## DyFe10Mo2 (I4/mmm, ThMn12 type)
Lab-measured results
unit cell: a = 8.54 Å, c = 4.79 Å

## PuS (Fm-3m, B1)
Lab-measured results
unit cell: a = 5.53 Å

## Na2CaCu2(P2O7)2(H2O)10 (wooldridgeite)
Lab-measured results
unit cell: a = 11.94 Å, b = 32.85 Å, c = 11.02 Å

## RbY(NH2)4
Lab-measured results
unit cell: a = 6.05 Å, b = 6.77 Å, c = 8.76 Å

## Nb5Ge3 (I4/mcm, α, Mo5Si3 type)
Lab-measured results
unit cell: a = 10.15 Å, c = 5.15 Å

## Ca2MnO3.85F0.15 (I4/mmm, powder, K2NiF4 type, along c, 298 K)
Lab-measured results
unit cell: c = 12.03 Å

## NbB2 (P6/mmm, AlB2 type)
Lab-measured results
unit cell: a = 3.09 Å, c = 3.32 Å

## AgInTe2 (I-42d, chalcopyrite)
Lab-measured results
unit cell: a = 6.46 Å

## GaAs (F-43m, zincblende, Ga-rich sample, prepared at 1000 C)
Lab-measured results
unit cell: a = 5.65 Å

## SiC (hexagonal cell)
Lab-measured results
unit cell: a = 3.08 Å

## Si2CuP3 (zinc blende type, cubic, disordered metal atoms)
Lab-measured results
unit cell: a = 5.25 Å

## Cu2Pb5(SO4)3(CO3)(OH)6 (caledonite)
Lab-measured results
unit cell: b = 7.14 Å

## UB4 (tetragonal, ThB4 type)
Lab-measured results
unit cell: a = 7.08 Å, c = 3.98 Å

## Cd0.32Hg0.68Te
Lab-measured results
unit cell: a = 6.47 Å

## MgCaSiO4 (olivine, 297 K)
Lab-measured results
unit cell: a = 4.82 Å, b = 11.09 Å, c = 6.37 Å

## Mg3Bi2 (P-3m1, D5_2 (La2O3 type))
Lab-measured results
unit cell: a = 4.67 Å, c = 7.4 Å

## RuSr2GdCu2O8 (ceramic, Ru-1212, triple perovskite)
Lab-measured results
unit cell: c = 11.56 Å

## RbNi2F6 (CsNi2F6 type)
Lab-measured results
unit cell: a = 6.95 Å, b = 7.33 Å, c = 9.77 Å

## NiAsS (F1 type (cubic))
Lab-measured results
unit cell: a = 5.68 Å

## Ar (Fm-3m, fcc, 40 K)
Lab-measured results
unit cell: a = 5.31 Å

## TlS (I4/mcm, tetragonal)
Lab-measured results
unit cell: a = 7.79 Å, c = 6.79 Å

## PbBi2Te4 (trigonal)
Lab-measured results
unit cell: c = 41.77 Å

## KNbO3 (orthorhombic)
Lab-measured results
unit cell: a = 5.7 Å, b = 5.72 Å, c = 3.97 Å

## Sn0.6In0.4Te (SnTe-based solid solution, 40 mol% InTe)
Lab-measured results
unit cell: a = 6.25 Å